## CaF2 (fluorite, free fluorine vacancy, for F)
Experimental results
vacancy migration energy: 0.55 eV

## Si (diamond, double negative vacancy (charge -2))
Experimental results
vacancy migration energy: 0.18 eV

## KI (Fm-3m, NaCl structure, for K)
Experimental results
vacancy migration energy: 0.63 eV

## PbF2 (Fm-3m, β, fluorite, 1000 ppm Na+ doped, for F)
Experimental results
vacancy migration energy: 0.23 eV

## Nb2O5 (α, for O, 1073 to 1433 K)
Experimental results
vacancy migration energy: 1.2 eV

## KCl (cation vacancy, enthalpy-entropy pair 0.73 eV, 2.4 k, for K)
Experimental results
vacancy migration energy: 0.73 eV

## Pt (fcc, monovacancy, from analysis of self-diffusion data)
Experimental results
vacancy migration energy: 1.38 eV

## Ni3Al (for Ni)
Experimental results
vacancy migration energy: 1.2 eV